For Li₃CuO₃, $E_g$ = 0.88 eV. Lithium aluminide is a metal, with no bandgap.